[lab-measured] Ge (interstitial solute, for Fe): activation energy of diffusion = 1.1 eV
[lab-measured] CdTe (saturated Cd vapour, for Mn, 773 to 1073 K): activation energy of diffusion = 2.8 eV